Experimental results

By experiment, one obtains for Er0.4Ho0.6Rh4B4 (reentrant superconductor, transition from superconducting to ferromagnetic state) a Curie temperature of 3.67 K. Measurements on Fe3O4 (magnetite, approximate) yield a Curie temperature of 860 K. By experiment, one obtains for MnFeP0.5As0.5 (P-62m, Fe2P type, first-order transition) a Curie temperature of 275 K. By experiment, one obtains for HoMo6S8 (Chevrel phase, approximate value) a Curie temperature of 0.7 K. By experiment, one obtains for Co5Y a Curie temperature of 980 K. Measurements on EuS (Fm-3m, rock-salt) yield a Curie temperature of 16.5 K. Measurements on MnSi (P213, B20, helimagnetic ground state) yield a Curie temperature of 29 K. Measurements on Ba2ScO3CoAs (P4/nmm, polycrystal, Sr2GaO3CuS type) yield a Curie temperature of 32 K. By experiment, one obtains for Al0.89Mn1.11 a Curie temperature of 653 K. By experiment, one obtains for Ni43Mn38Ga19 (Fm-3m, L2_1, austenite) a Curie temperature of 367 K. By experiment, one obtains for Gd2Mo2O7 (Fd-3m, pyrochlore) a Curie temperature of 78 K. By experiment, one obtains for La0.45Nd0.05Ca0.5MnO3 (polycrystal) a Curie temperature of 229 K. By experiment, one obtains for Fe3Pt (Pm-3m, Cu3Au (L1_2) type, ordered, approximate) a Curie temperature of 430 K. By experiment, one obtains for Fe3Al (Fm-3m, D03) a Curie temperature of 750 K. Measurements on Gd4.25Pr0.75Si3.2Sn0.8 (Pnma, polycrystal, Gd5Si4 type orthorhombic, minimum of dM/dT in 1.6 T field; minor GdSi-type phase present) yield a Curie temperature of 309.5 K. By experiment, one obtains for Cd0.3Fe1.7SnS4 (Fd-3m, spinel) a Curie temperature of 202 K.